Laboratory data

## Al4B2O9 (298 K)
Measured results
formation enthalpy: -1121.1 kcal/mol

## CoTiO3 (298 K)
Measured results
formation enthalpy: -291.5 kcal/mol

## Re2Te5 (298 K)
Measured results
formation enthalpy: -29.3 kcal/mol

## NaCN (291 K)
Measured results
formation enthalpy: -22.73 kcal/mol

## AsI3
Measured results
formation enthalpy: -14 kcal/mol

## TiO2 (amorphous, 291 K)
Measured results
formation enthalpy: -214.1 kcal/mol

## XeF2 (solid)
Measured results
formation enthalpy: -37 kcal/mol

## Na2SiO3 (amorphous, glass, 298 K)
Measured results
formation enthalpy: -360 kcal/mol